Measured properties

[lab-measured] W (derived from tabulated expansion, bulk modulus, density and specific heat): Grüneisen parameter = 1.7
[lab-measured] KCoF3 (Pm-3m, perovskite, 298 K): Grüneisen parameter = 1.6
[lab-measured] LiCl (Fm-3m, rock salt, 295 K): Grüneisen parameter = 1.8
[lab-measured] KCl (Fm-3m, rocksalt, low-temperature limit): Grüneisen parameter = 0.35